Q: What refractive index has been measured for MoS2 (at 589.3 nm, molybdenite)?
A: 4.7.

Q: What refractive index has been measured for Bi4Ge3O12 (I-43d, at 480 nm, eulytine)?
A: 2.15.

Q: What refractive index has been measured for ThSiO4 (P21/c, at 589 nm, huttonite, middle principal value)?
A: 1.9.

Q: What refractive index has been measured for ZrSiO4 (I41/amd, at 589 nm, zircon, synthetic, along c)?
A: 2.01.